Laboratory data

[lab-measured] Mo (metal wire): Young's modulus = 310 GPa
[lab-measured] Fe20Ni60B20 (amorphous, magnetically saturated, 298 K): Young's modulus = 153 GPa